CsLaGeS4's bandgap is approximately 3.6 eV. La0.75Y0.25 has a bandgap of 0 eV. It is a metal.